Experimental results

According to lab measurements, H2SeO4 (298.15 K) has a formation enthalpy of -530.5 kJ/mol.

In the laboratory, Ca(H2PO4)2(H2O) (298 K) shows a formation enthalpy of -3409.7 kJ/mol.

According to lab measurements, VF4 (298 K) has a formation enthalpy of -1404 kJ/mol.

In the laboratory, BeCl2 (orthorhombic, 298 K) shows a formation enthalpy of -490.8 kJ/mol.

In the laboratory, TaB2 (P6/mmm, hexagonal, 298 K) shows a formation enthalpy of -209.2 kJ/mol.

According to lab measurements, Yb2Se3 (298 K) has a formation enthalpy of -965.7 kJ/mol.

In the laboratory, CaSeO3(H2O) (powder, re-evaluated assuming monohydrate reaction product, 298.15 K) shows a formation enthalpy of -1324.8 kJ/mol.

According to lab measurements, Ti10O19 (298 K) has a formation enthalpy of -8967.7 kJ/mol.

In the laboratory, Au(OH)3 (298 K) shows a formation enthalpy of -424.7 kJ/mol.

In the laboratory, ZrSiO4 (zircon, 298 K) shows a formation enthalpy of -2031.5 kJ/mol.

In the laboratory, FeS (P63/mmc, NiAs type, 298 K) shows a formation enthalpy of -95.3 kJ/mol.

In the laboratory, Li2Te (298.15 K) shows a formation enthalpy of -355.64 kJ/mol.